Measured properties

[lab-measured] La0.67Ca0.275Sr0.055MnO3 (approximate): Curie temperature = 285 K
[lab-measured] VUS3 (Pnma, CrUS3 type, weak ferromagnetic component): Curie temperature = 230 K